Experimental results

| composition | elastic constant C66 [GPa], lab-measured |
|---|---|
| Fe2SiO4 (fayalite, 440 K) | 54.59 |
| RbH2PO4 (tetragonal, 299 K) | 4 |
| KMg3AlSi3O10(OH)2 (phlogopite, natural crystal, monoclinic treated as hexagonal, 298 K) | 73.3 |
| AgGaS2 (tetragonal, 298 K) | 30.8 |